Values from experiment

composition, source, Debye temperature [K]
"Ni (from heat capacity at moderate temperatures, calorimetric)", experimental, 441
"Ne (solid, measured at about half the Debye temperature)", experimental, 60
"Fe (fitted to heat capacity near half the Dulong-Petit value, calorimetric)", experimental, 420
"Ag (approximate, from heat capacity fit, calorimetric)", experimental, 225
TlBr, experimental, 116
"CaCO3 (R-3c, calcite, Hill average from single-crystal elastic constants, elastic, 298 K)", experimental, 498.6
"Y (P63/mmc, hcp, calorimetric)", experimental, 214
Th (elastic), experimental, 164.2
"Sn (limit T to 0 K, calorimetric)", experimental, 199
"Kr (solid, from specific heat at T near half the Debye temperature, calorimetric)", experimental, 60
"Ar (solid, low temperature limit, calorimetric)", experimental, 92
Cs, experimental, 33
"Fe (from low-temperature T^3 heat capacity, calorimetric)", experimental, 470
"Re (low-temperature limit (0 K), calorimetric)", experimental, 415
LiF (from measurements near half the Debye temperature), experimental, 670
"Zn (Debye fit to specific heat over the temperature range, calorimetric, 33 to 673 K)", experimental, 235